Measured properties

Tl2CaBa2Cu2O8 (ceramic, 2122, tetragonal, sample about 80% 2122 phase) by measurement -> superconducting temperature 103 K
As0.50Ni0.06Pd0.44 (C2) by measurement -> superconducting temperature 1.39 K
CeCu2Si2 by measurement -> superconducting temperature 0.69 K
Rb3C60 (fcc) by measurement -> superconducting temperature 28 K
YBa2Cu3O6.4 (contains ortho-II domains) by measurement -> superconducting temperature 38 K
Nb3Ge (amorphous, film, sputtered or evaporated) by measurement -> superconducting temperature 3.6 K
Ni0.20V0.80 (Pm-3n, A15) by measurement -> superconducting temperature 0.57 K
SrAuSi3 by measurement -> superconducting temperature 1.54 K
IrSn2 by measurement -> superconducting temperature 0.78 K
CaIr2 (Fd-3m, C15) by measurement -> superconducting temperature 6.1 K
Nb0.6Ru0.4 by measurement -> superconducting temperature 1.2 K
LaRu4P12 (Im-3, skutterudite (CoAs3 type)) by measurement -> superconducting temperature 7 K
NdFeAsO0.7F0.3 (1111 type) by measurement -> superconducting temperature 47 K
HfMoNbTiZr (polycrystal, bulk transition, as-cast arc-melted) by measurement -> superconducting temperature 4.1 K
Bi2Sr2CaCu2O8 (80 K phase (2212), zero resistance, grown from Bi:Sr:Ca:Cu = 2:2:1:2 starting mixture) by measurement -> superconducting temperature 80 K
In by measurement -> superconducting temperature 3.433 K